Experimental results

## Al2O3 (R-3c, ceramic, α, dense ceramic, 1173 K)
Measured results
thermal conductivity: 5.317 W/(m K)

## Ga2O3 (3e+17 carriers per cm³, β, undoped, n-type, along [010], 298 K)
Measured results
thermal conductivity: 29.21 W/(m K)

## Co (600 K)
Measured results
thermal conductivity: 67.4 W/(m K)

## Pb (rounded value)
Measured results
thermal conductivity: 35 W/(m K)

## NaCl (293 K)
Measured results
thermal conductivity: 6.2 W/(m K)

## Fe (Armco iron, 0.023% C, 373 K)
Measured results
thermal conductivity: 68.2 W/(m K)

## B4C
Measured results
thermal conductivity: 29 W/(m K)

## Ni0.78Cr0.22 (approximate; composition converted from weight percent, 373 K)
Measured results
thermal conductivity: 14 W/(m K)

## Al2O3 (R-3c, ceramic, α (corundum), ~99% alumina, 773 K)
Measured results
thermal conductivity: 12.1 W/(m K)

## La (from smoothed fit to data, 200 K)
Measured results
thermal conductivity: 11.617 W/(m K)

## Be (commercial-purity grade S-200F)
Measured results
thermal conductivity: 216 W/(m K)

## NiAl
Measured results
thermal conductivity: 80 W/(m K)

## Co (1000 K)
Measured results
thermal conductivity: 52.1 W/(m K)

## KI (typical value, depends on purity and specimen size, 1 K)
Measured results
thermal conductivity: 100 W/(m K)

## Cd (373 K)
Measured results
thermal conductivity: 94 W/(m K)

## Si3N4 (ceramic, hot-pressed, 298 K)
Measured results
thermal conductivity: 30 W/(m K)

## W (1366 K)
Measured results
thermal conductivity: 109 W/(m K)

## HfN (cubic)
Measured results
thermal conductivity: 17 W/(m K)

## TiAl
Measured results
thermal conductivity: 26.4 W/(m K)

## Sm2Zr2O7 (Fd-3m, ceramic, pyrochlore, approximate value, 973 K)
Measured results
thermal conductivity: 1.5 W/(m K)

## ThO2 (1400 K)
Measured results
thermal conductivity: 3 W/(m K)

## Te (along c, 173.2 K)
Measured results
thermal conductivity: 5.1 W/(m K)

## ThO2 (cubic, 373 K)
Measured results
thermal conductivity: 8.5 W/(m K)

## SiC (pure, 100 K)
Measured results
thermal conductivity: 2800 W/(m K)